Measured properties

composition	formation enthalpy (lab-measured) [kJ/mol]
B2O3 (298 K)	-1272.8
UO2 (Fm-3m, fluorite)	-1067.6